Measured properties

According to lab measurements, Mg2SiO4 (at 589 nm, forsterite, middle principal value) has a refractive index of 1.65. According to lab measurements, LiFe(PO4)(OH) (at 589 nm, tavorite, average index) has a refractive index of 1.807. According to lab measurements, SrS2O6(H2O)4 (at 486 nm, hexagonal, relative to air, along c) has a refractive index of 1.5312. According to lab measurements, Mg3.5Al9Si1.5O20 (P21/c, at 589 nm, sapphirine, middle principal value) has a refractive index of 1.721. In the laboratory, Na0.482Ca0.518Al1.518Si2.482O8 (at 589 nm, plagioclase (labradorite), high-temperature, middle principal value) shows a refractive index of 1.5576. According to lab measurements, Mn2(OH)3Cl (Pnma, at 589 nm, kempite, least principal value) has a refractive index of 1.684. In the laboratory, Sb2S3 (stibnite, absorbing crystal, along b) shows a refractive index of 4.37. According to lab measurements, CaSO4 (Cmcm, at 589 nm, anhydrite, least principal value, 223 K) has a refractive index of 1.5698. According to lab measurements, Ca(PO3)2 (tetragonal) has a refractive index of 1.588. In the laboratory, CuSiF6(H2O)6 (at 486 nm, along c) shows a refractive index of 1.4124. According to lab measurements, H2O (ice, nominal over transparency range) has a refractive index of 1.31. In the laboratory, Ca3ZrSi2O9 (P21/c, at 589 nm, baghdadite, natural, about 11% Ti on Zr site, greatest principal value) shows a refractive index of 1.67. In the laboratory, BeAl2O4 (Pnma, at 589 nm, chrysoberyl, synthetic, least principal value) shows a refractive index of 1.747. According to lab measurements, NH4H2PO4 (I-42d, at 589 nm, H2_2 tetragonal, along c) has a refractive index of 1.4792. In the laboratory, Fe2SiO4 (Pnma, at 589 nm, fayalite, middle principal value) shows a refractive index of 1.87. According to lab measurements, Na4P2O7(H2O)10 (monoclinic, single value) has a refractive index of 1.4525.